Measured properties

| compound | Schottky barrier for electrons [eV], measured |
|---|---|
| GaAs ((100) face, n-type, with Bi) | 0.77 |
| In0.52(Al0.75Ga0.25)0.48As (film, with Al) | 0.51 |
| GaAs ((100) face, n-type, clean surface, with Ni) | 0.91 |
| TiO2 (P42/mnm, rutile, n-type, in hydrogen atmosphere, with Pt) | 0 |
| GaAs ((100) face, n-type, clean surface, with In) | 0.77 |
| Si ((111) face, intimate contact on vacuum-cleaved surface, with Co) | 0.81 |
| Si (n-type, highest reported value, with Ag, 300 K) | 0.83 |
| GaAs (n-type, Ti/Pt/Au stack, typical value, with Ti) | 0.74 |
| Si (n-type Si, C54 silicide, with TiSi2) | 0.6 |
| GaAs (n-type, highest reported value, with Ru, 300 K) | 0.87 |
| InP (vacuum-cleaved surface, with Au, 77 K) | 0.56 |
| Si ((111) face, zero-bias barrier, vacuum-cleaved surface, with Ni) | 0.59 |
| CdTe (n-type, chemically etched (Br in methanol) surface, approximate, with Cu) | 0.7 |
| SiC (P63mc, (0001) face, 6H, n-type, interface formed at 400 C, with Cu) | 1.23 |
| Ga2O3 ((100) face, β, with Pt, 298 K) | 1.39 |
| GaAs ((100) face, 1e+16 carriers per cm³, n-type, SiCl4 reactive ion etched surface, whole contact, with Au, 298 K) | 0.83 |
| GaAs (6e+15 carriers per cm³, n-type, Richardson constant 8.2 A/cm2/K2, with Pt, 460 K) | 0.9 |
| Si (n-type, electrodeposited Ni in SiO2 ion-track pores, with Ni) | 0.56 |
| Ge (with Ag, 300 K) | 0.54 |
| Si (n-type Si, electrochemically deposited polycrystalline metal, with In) | 0.66 |
| SiC (4H, peak of local barrier distribution, oxide-free interface, ultrathin Au film, with Au) | 1.8 |
| ZnO (film, N-doped layer, Zn-polar, grown at 300 C, ideality factor 1.8, with Au) | 0.66 |
| ZnO (chemically cleaned, with Au) | 0.645 |
| SrBi2Ta2O9 (film, with Pt) | 0.9 |
| ZnO ((0001) face, Zn-polar, ideality factor 1.3, with Pd) | 0.73 |
| Si (n-type Si, about 0.5 ohm cm, with Cu) | 0.62 |
| GaAs (n-type, annealed, PtAs2 formed at interface, with Pt, 298 K) | 0.87 |
| SiC (P63mc, (0001) face, 4H, annealed at 500 C, with Ti) | 1.23 |
| Si (n-type, PtSi formed by annealing at 300 C or above, with PtSi, 298 K) | 0.85 |
| TiO2 (35 nm sputtered Au, in air, barrier raised by adsorbed oxygen, with Au, 608 K) | 1.62 |
| Si (n-type Si, tetragonal MoSi2 film, with MoSi2) | 0.55 |
| Si ((100) face, n-type Si, polycrystalline silicide, with YSi2) | 0.39 |